Values from experiment

Experiment gives Pb0.9995In0.0005Te (polycrystal, 4.8e+18 carriers per cm³, n-type, spark plasma sintered, Hall, 300 K) an electron mobility of 780 cm²/(V s). Experiments find that InSb (1.7e+14 carriers per cm³, n-type, uncompensated, 77 K) has an electron mobility of 620000 cm²/(V s). Experiment gives Ga0.4Al0.6As (film, MBE, Si-doped 1e18 cm-3, approximate value, Hall, 298 K) an electron mobility of 15 cm²/(V s). Experiment gives SiC (4H, n-type, donor density 1e16 cm-3, along c) an electron mobility of 800 cm²/(V s). Experiment gives InSb (film, 2.7e+16 carriers per cm³, film on GaAs) an electron mobility of 59400 cm²/(V s). Experiments find that Al0.65Ga0.35N (film, 2.1e+18 carriers per cm³, n-type, Si-doped) has an electron mobility of 20 cm²/(V s). Experiment gives ZnO (film, 5e+20 carriers per cm³, Al-doped, spatial ALD at 200 C) an electron mobility of 6 cm²/(V s). Experiments find that Si (Fd-3m, diamond cubic, approximate) has an electron mobility of 1450 cm²/(V s). Experiment gives SnSe (polycrystal, 2.2e+15 carriers per cm³, n-type, 1% Sb-doped, sintered nanostructured, 300 K) an electron mobility of 35.57 cm²/(V s). Experiment gives Ga2O3 (C2/m, film, 1.7e+20 carriers per cm³, β, Si-doped, PLD homoepitaxial (010) film, Hall, 298 K) an electron mobility of 26.5 cm²/(V s). Experiments find that Ga2O3 (C2/m, 7.7e+16 carriers per cm³, β, undoped, floating-zone-grown, Hall, 298 K) has an electron mobility of 172 cm²/(V s). Experiment gives Si (adamantine, Hall, 300 K) an electron mobility of 1880 cm²/(V s). Experiment gives HgTe (maximum value, 300 K) an electron mobility of 35000 cm²/(V s). Experiments find that InSb (F-43m, zincblende) has an electron mobility of 70000 cm²/(V s). Experiment gives CdTe (F-43m, zincblende, low carrier density, Hall, 300 K) an electron mobility of 1050 cm²/(V s). Experiments find that ZnO (film, 8.3e+20 carriers per cm³, F and Ga co-doped, 1 and 1 wt.% in source pellet, deposited at 100 C, Hall) has an electron mobility of 16.5 cm²/(V s).